Measured properties

## Si (amorphous, film, hydrogenated a-Si:H, Si-implanted 1e15 cm-2)
Experimental results
nanoindentation hardness: 9.4 GPa

## Hg0.76Cd0.24Se (film, (211) face)
Experimental results
nanoindentation hardness: 0.77 GPa

## TiNi (unimplanted initial state, at 150 nm depth, 298 K)
Experimental results
nanoindentation hardness: 2.1 GPa

## Cr0.67Al0.33N (Fm-3m, film, B1 NaCl type, sputtered 600 nm film on Si(100), nanocrystalline)
Experimental results
nanoindentation hardness: 22 GPa